Experimental results

Experiment gives Al2O3 (R-3c, corundum, mean of c and a axis directions) a thermal conductivity of 40 W/(m K).